Values from experiment

When Na2Sr2Al2PO4F9 (bøggildite) is measured, the monoclinic angle β is 107.35 °.
When NaY(SO4)2 (powder, monoclinic) is measured, the monoclinic angle β is 96.808 °.
Researchers measured Na6FeAl4Si8O26 (naujakasite) and found that its monoclinic angle β is 113.7 °.
When K0.465Na0.465Li0.07Nb0.93Bi0.07O3 (ceramic, perovskite, monoclinic cell) is measured, the monoclinic angle β is 90.34 °.
When H2SO4 is measured, the monoclinic angle β is 111.4 °.
Researchers measured Ca3SiO4Cl2 and found that its monoclinic angle β is 106.01 °.
When Ca3.2H0.6Si2O7(OH) (killalaite, subcell; weak reflections indicate doubled a and c) is measured, the monoclinic angle β is 97.76 °.
Researchers measured Ba(OH)2(H2O) (γ (monoclinic)) and found that its monoclinic angle β is 111.45 °.